Laboratory data

BaTiO3 was studied experimentally, and its band gap equals 3.18 eV.
Ag2S (Im-3m, β, argentite) was studied experimentally, and its band gap equals 0.3 eV.
Zn3As2 (approximate) was studied experimentally, and its band gap equals 1.0 eV.
As measured, PdSe (thermal gap) is found to have a band gap of 0.2 eV.
PbSe (direct, thermal gap, extrapolated to zero pressure, Hall effect and resistivity, 298 K) was studied experimentally, and its band gap equals 0.27 eV.
As measured, CuGaTe2 (I-42d, chalcopyrite) is found to have a band gap of 1.24 eV.
Hg3Te2Cl2 (cubic) was studied experimentally, and its band gap equals 3.0 eV.
GaAs (4 K) was studied experimentally, and its band gap equals 1.52 eV.
As measured, Cs2Cd3Te4 (direct) is found to have a band gap of 2.45 eV.
CsZnErSe3 ((001) face, orthorhombic) was studied experimentally, and its band gap equals 2.56 eV.
K1.025Sr2Nb2.9875Cr0.0125O10 was studied experimentally, and its band gap equals 3.5 eV.
ZnO (film, Al-doped, degenerate n-type, approximate) was studied experimentally, and its band gap equals 3.4 eV.